Measured properties

## Ni (Fm-3m, fcc, deduced from annealing stage III after irradiation)
Lab-measured results
vacancy migration energy: 1.03 eV

## KCl (cation vacancy, migration enthalpy, for K)
Lab-measured results
vacancy migration energy: 0.71 eV

## Ni (Fm-3m, fcc, diffusion activation energy minus positron vacancy formation energy)
Lab-measured results
vacancy migration energy: 1.32 eV

## LiF (for Li, 733 to 1113 K)
Lab-measured results
vacancy migration energy: 0.65 eV

## PbCl2 (for Cl)
Lab-measured results
vacancy migration energy: 0.2 eV

## LiCl (cation migration, for Li)
Lab-measured results
vacancy migration energy: 0.4 eV

## Si (doubly positive vacancy, cryogenic temperatures)
Lab-measured results
vacancy migration energy: 0.32 eV

## NaI (for Na, 673 to 833 K)
Lab-measured results
vacancy migration energy: 0.47 eV

## Mg (single-vacancy assignment uncertain)
Lab-measured results
vacancy migration energy: 0.52 eV

## Ge (p-type, Ga or In doped, electron irradiated, annealing stage I attributed to vacancy, for Ge, 80 to 140 K)
Lab-measured results
vacancy migration energy: 0.1 eV

## NaCl (anion vacancy; diffusion activation energy minus half Schottky energy, for Cl)
Lab-measured results
vacancy migration energy: 1.1 eV

## NaF (cation vacancy, for Na)
Lab-measured results
vacancy migration energy: 0.95 eV

## KBr (from doped material, for K)
Lab-measured results
vacancy migration energy: 0.667 eV

## NaCl (anion vacancy; diffusion activation energy minus half Schottky energy, for Cl)
Lab-measured results
vacancy migration energy: 1.2 eV

## Si (2+ charge state)
Lab-measured results
vacancy migration energy: 0.32 eV

## Pt (self-diffusion activation energy minus vacancy formation energy)
Lab-measured results
vacancy migration energy: 1.56 eV

## Cd (hcp, in the basal plane)
Lab-measured results
vacancy migration energy: 0.37 eV

## AgBr (migration enthalpy, for Ag)
Lab-measured results
vacancy migration energy: 0.325 eV

## Au
Lab-measured results
vacancy migration energy: 0.85 eV

## NaCl (anion diffusion activation energy minus half the Schottky energy, for Cl)
Lab-measured results
vacancy migration energy: 1.1 eV

## Si (n-type, double negative charge state)
Lab-measured results
vacancy migration energy: 0.18 eV

## ZnSe (Zn vacancy, annealing at about 150 C, for Zn)
Lab-measured results
vacancy migration energy: 1.26 eV

## AgBr (Fm-3m, rocksalt, Debye-Hückel corrected, for Ag)
Lab-measured results
vacancy migration energy: 0.3 eV

## Si (doubly negatively charged vacancy, electron-irradiated)
Lab-measured results
vacancy migration energy: 0.18 eV